Measured properties

Bi6Ti5TeO22 (ceramic, microwave frequency) | experimental | static permittivity 350